Reported measurements

When TbRh4B4 (magnetic ordering temperature from susceptibility cusp, zero pressure) is measured, the Curie temperature is 7.17 K.

When HoMo6S8 (Chevrel phase) is measured, the Curie temperature is 0.67 K.

When Fe3O4 (cubic ferrite) is measured, the Curie temperature is 858 K.

When Co1.8Mn1.2O4 (approximate) is measured, the Curie temperature is 205 K.

When Mn3GaC is measured, the Curie temperature is 246 K.

Researchers measured Tb (ferromagnetic to antiferromagnetic transition, not to paramagnetic) and found that its Curie temperature is 219 K.

Researchers measured ErFe0.4Mn1.6 (P63/mmc, powder, C14 (MgZn2 type)) and found that its Curie temperature is 49 K.

When Ga0.949Mn0.051As (film, approximate, where remanence vanishes) is measured, the Curie temperature is 70 K.

When Fe85Ni5Zr10 (amorphous) is measured, the Curie temperature is 306 K.

Researchers measured Ba0.8La0.2Fe12O19 (P63/mmc, magnetoplumbite) and found that its Curie temperature is 715 K.

When Cu0.5Fe0.5Cr2S1.5Se2.5 (Fd-3m, polycrystal, spinel, measured at 5 kOe) is measured, the Curie temperature is 283 K.

Researchers measured GdRu2 and found that its Curie temperature is 85 K.

Researchers measured Fe3O4 (cubic) and found that its Curie temperature is 858 K.

Researchers measured PrB4 (P4/mbm, UB4 type) and found that its Curie temperature is 25 K.

When MnSi (P213, B20, helical (long-pitch spiral) magnetic order) is measured, the Curie temperature is 29.5 K.

When CoFe2O4 (Fd-3m, powder, spinel, slowly cooled from 1200 °C) is measured, the Curie temperature is 798 K.

When Tb0.8Dy0.2Al2 (in 19 kOe field) is measured, the Curie temperature is 109 K.

When MnAu4 (I4/m, Ni4Mo type, ordered state) is measured, the Curie temperature is 371 K.

When Fe2.1Mn0.9Al (Fm-3m, polycrystal, L2_1, nominal composition) is measured, the Curie temperature is 380 K.

When SrFe12O19 is measured, the Curie temperature is 733 K.

When Co2TiAl is measured, the Curie temperature is 138 K.

When EuB6 is measured, the Curie temperature is 14 K.

When Sr2FeMoO6 (tetragonal) is measured, the Curie temperature is 426 K.

Researchers measured La0.65Ca0.3K0.05MnO3 (Pnma, polycrystal, orthorhombic perovskite) and found that its Curie temperature is 285 K.